Reported measurements

- Sr: melting point (lab-measured) 1042 K
- HfC (face-centered cubic, congruent, maximum, at carbon-deficient composition): melting point (lab-measured) 4203 K
- Ba(OH)2 (α): melting point (lab-measured) 681.15 K
- CuInTe2: melting point (lab-measured) 1050 K
- Sr (β cubic): melting point (lab-measured) 1041 K
- CSO (trigonal): melting point (lab-measured) 134.33 K
- BaTi3O7: melting point (lab-measured) 1630 K
- Nb2Be17: melting point (lab-measured) 1978 K
- NdBr3 (PuBr3 type): melting point (lab-measured) 955 K
- HgIn2Te4 (I-4, defect chalcopyrite): melting point (lab-measured) 980 K
- NbCl5 (monoclinic): melting point (lab-measured) 479 K
- SrCl2 (β): melting point (lab-measured) 1147 K